Laboratory data

formula	superconducting temperature (lab-measured) [K]
TlSr2Ca2Cu3O9 (1223)	100
NbN (film, sputtered on MgO at 775 C, over 200 nm thick)	17
CuBa2Ca3Cu4O11 (Cu-1234, highest reported, nominal oxygen content)	117
HfV2 (Fd-3m, C15 Laves (MgCu2 type), unirradiated, approximate)	9.4